(NH4)2CuCl4(H2O)2 (at 589 nm, least principal value) | lab-measured | refractive index 1.641
CdSe (P63mc, at 3390 nm, wurtzite, in the basal plane) | lab-measured | refractive index 2.452
Fe(UO2)2(PO4)2(H2O)8 (at 589 nm, bassetite, greatest principal value) | lab-measured | refractive index 1.617
Be3Al2Si6O18 (P6/mcc, at 589 nm, beryl, natural mineral, along c) | lab-measured | refractive index 1.58
La2(SO4)3(H2O)9 (at 589 nm, in the basal plane, 298 K) | lab-measured | refractive index 1.564
Cs2Cu(SO4)2(H2O)6 (at 589 nm, greatest principal value, 298 K) | lab-measured | refractive index 1.5153
SrSO4 (at 589 nm, celestine, least principal value, 376 K) | lab-measured | refractive index 1.6202
NaCa2Mg5Si7BO22F2 (at 589 nm, fluor-boron-edenite, monoclinic amphibole, greatest principal value) | lab-measured | refractive index 1.605
Al2O3 (film, at 800 nm, γ) | lab-measured | refractive index 1.623
Ga (at 633 nm, labelled extraordinary ray) | lab-measured | refractive index 2.25
Be3Al2Si6O18 (P6/mcc, at 589 nm, beryl, in the basal plane) | lab-measured | refractive index 1.574
CaMg0.97Fe0.03(CO3)2 (R-3, at 589 nm, dolomite, along c) | lab-measured | refractive index 1.505
Ge (film, mid-infrared coating material) | lab-measured | refractive index 4
PbWO4 (I41/a, at 589 nm, scheelite (beta, stolzite), along c) | lab-measured | refractive index 2.15
CaB2O4(H2O)5 (at 589 nm, pentahydroborite, greatest principal value) | lab-measured | refractive index 1.544
NaCl (at 200 nm) | lab-measured | refractive index 1.7907
Ba(ClO4)2(H2O)3 (at 589 nm, in the basal plane) | lab-measured | refractive index 1.533
NaCa2Fe5Al2Si6O22(OH)2 (C2/m, at 589 nm, hastingsite, least principal value) | lab-measured | refractive index 1.702
GaN (at 589 nm, along c) | lab-measured | refractive index 2.4
Ca4Al2O6(NO3)2(H2O)10 (at 589 nm, hexagonal, in the basal plane) | lab-measured | refractive index 1.502
Na3Mn(PO4)(CO3) (at 589 nm, sidorenkite, greatest principal value) | lab-measured | refractive index 1.585
Se (amorphous, at 589.3 nm, glassy) | lab-measured | refractive index 2.98
BaSO4 (powder, barite, typical pigment, single average value) | lab-measured | refractive index 1.64
TeO2 (Pbca, at 671 nm, tellurite, least principal value) | lab-measured | refractive index 2
Sb2S3 (Pnma, at 431 nm, stibnite, larger of two measured principal indices) | lab-measured | refractive index 4.65
(NH4)2Ca(HPO4)2(H2O)1 (at 589 nm, middle principal value) | lab-measured | refractive index 1.544
NH4SCN (at 589 nm, least principal value) | lab-measured | refractive index 1.533
LiF (at 10120 nm, 291 K) | lab-measured | refractive index 1.083
SiO2 (P6222, at 589 nm, β-quartz, in the basal plane) | lab-measured | refractive index 1.5329
Na3Mn5Si8O24 (C2/m, at 589 nm, ungarettiite, least principal value) | lab-measured | refractive index 1.717
Pb2MoO5 (at 633 nm, along Z) | lab-measured | refractive index 2.302
Sb2S3 (at 762 nm, stibnite, middle principal value) | lab-measured | refractive index 4.046